Reported measurements

Co (ideal part, residual resistivity excluded; mean over directions, 273 K) was studied experimentally, and its resistivity equals 5.2 μΩ cm. Pt (99.999% pure, annealed, residual resistivity ratio 100, 800 K) was studied experimentally, and its resistivity equals 29 μΩ cm. Ta (90 K) was studied experimentally, and its resistivity equals 3.5 μΩ cm. As measured, Y (P63/mmc, hcp, 293 K) is found to have a resistivity of 61 μΩ cm. As measured, NiSi (film, approximate value) is found to have a resistivity of 16 μΩ cm. Al0.989Mg0.011 (polycrystal, 300 K) was studied experimentally, and its resistivity equals 3.3 μΩ cm. As measured, Mo (average value for heating conductor, 1773 K) is found to have a resistivity of 46 μΩ cm. YB4 (298 K) was studied experimentally, and its resistivity equals 29 μΩ cm. Fe (printed as conductivity, 273 K) was studied experimentally, and its resistivity equals 8.9 μΩ cm. As measured, Rh (fcc, 273 K) is found to have a resistivity of 4.2 μΩ cm. As measured, Cr (film, electrolytic, annealed at 1200 C, 301 K) is found to have a resistivity of 13 μΩ cm. Au (electrical conductivity, 273 K) was studied experimentally, and its resistivity equals 2 μΩ cm. As measured, Zr5Ge3 is found to have a resistivity of 166 μΩ cm. As measured, Cu0.973Sn0.027 (273 K) is found to have a resistivity of 9.5 μΩ cm. Na (bcc, 293 K) was studied experimentally, and its resistivity equals 4.7 μΩ cm. Al (soft (annealed), approximate, 298 K) was studied experimentally, and its resistivity equals 2.7 μΩ cm.